According to lab measurements, RaF2 (Fm-3m, fluorite structure, for Ra-F) has a bond length of 2.76 Å.
According to lab measurements, CuAlO2 (R-3m, delafossite, for Cu-O) has a bond length of 1.861 Å.
In the laboratory, BaGe2P2 (P42mc, for Ge-P) shows a bond length of 2.32 Å.
In the laboratory, SrSn0.75Pb2.25 (Pm-3m, Cu3Au type, site shared by Sn and Pb, composition approximate, for Sr-Pb) shows a bond length of 3.503 Å.
According to lab measurements, Cd (hcp, for Cd-Cd) has a bond length of 2.98 Å.
In the laboratory, SiO2 (coesite, tetrahedral metal coordination, for Si-O) shows a bond length of 1.613 Å.
In the laboratory, BaAg2Sn2 (I4/mmm, ThCr2Si2 type, for Ag-Sn) shows a bond length of 2.8 Å.
According to lab measurements, NaNO3 (uncorrected for thermal motion, for N-O, 373 K) has a bond length of 1.236 Å.
According to lab measurements, TlBa1.9(Ca0.95Tl0.05)2Cu3O9 (P4/mmm, Tl-1223, in-plane, central CuO2 layer, for Cu-O, 298 K) has a bond length of 1.9265 Å.
In the laboratory, Ni23Ge77 (amorphous, for Ge-Ni, 298 K) shows a bond length of 2.31 Å.
In the laboratory, H2O (ice, O to O across hydrogen bond, for O-O) shows a bond length of 2.76 Å.
In the laboratory, BaNiNd2O5 (Immm, shorter of two distances, for Ba-O) shows a bond length of 2.96 Å.
According to lab measurements, SrNdFeO4 (I4/mmm, powder, K2NiF4 type, four in-plane bonds, for Fe-O) has a bond length of 1.92 Å.
According to lab measurements, Sr1.9Eu0.1Si5N8 (Pmn21, mean, Sr/Eu2 site, seven N, for Sr-N) has a bond length of 2.811 Å.
In the laboratory, Bi2O3 (α, shortest of several unequal Bi-O distances, for Bi-O) shows a bond length of 2.08 Å.
In the laboratory, Gd3Cl3B (I4132, for Gd-B) shows a bond length of 2.565 Å.
According to lab measurements, VF2 (rutile type, the other two bonds of the octahedron, for V-F) has a bond length of 2.074 Å.
In the laboratory, I2 (orthorhombic, for I-I) shows a bond length of 2.72 Å.
According to lab measurements, PdF2 (rutile type, the four equal bonds of the octahedron, for Pd-F) has a bond length of 2.16 Å.
In the laboratory, LiAs (P21/c, LiAs type, monoclinic, shorter of two alternating chain distances, for As-As) shows a bond length of 2.454 Å.
According to lab measurements, FeAl2O4 (Fd-3m, spinel, octahedral site, for Al-O) has a bond length of 1.937 Å.
In the laboratory, CaCO3 (R-3c, calcite, 6-fold coordination, for Ca-O) shows a bond length of 2.356 Å.
According to lab measurements, ThOTe (for Th-O) has a bond length of 2.434 Å.
According to lab measurements, K2Cu(ZrF6)2(H2O)6 (bridging F, shorter, for Zr-F) has a bond length of 2.156 Å.